Reported measurements

According to lab measurements, MnO (Fm-3m, rock-salt, chemical unit cell, not magnetic cell, 80 K) has a unit cell of a = 4.43 Å. In the laboratory, Bi4U3 (cI28) shows a unit cell of a = 9.35 Å.